Q: What unit cell has been measured for H2O (Pn-3m, ice VII, quenched, at atmospheric pressure, 100 K)?
A: a = 3.41 Å.

Q: What unit cell has been measured for Si32C13N55 (P31c, film, α-Si3N4 type, nanocrystalline layer in ECR-CVD film)?
A: a = 7.82 Å, c = 5.73 Å.

Q: What unit cell has been measured for InMo6S8 (R-3, rhombohedral, hexagonal axes)?
A: a = 9.46 Å, c = 10.68 Å.

Q: What unit cell has been measured for Zn(OH)2 (orthorhombic)?
A: a = 5.17 Å, b = 8.55 Å, c = 4.93 Å.

Task: give the experimental result for PrOF (R-3m, rhombohedral, hexagonal axes).
Answer: unit cell a = 3.989 Å, c = 19.88 Å

Task: give the experimental result for Sn2P2S6 (monoclinic, first modification).
Answer: unit cell c = 6.55 Å

Q: What unit cell has been measured for SiO2 (β-quartz, 848 K)?
A: a = 4.999 Å, c = 5.457 Å.

Q: What unit cell has been measured for LiZn9 (hexagonal)?
A: a = 2.782 Å, c = 4.385 Å.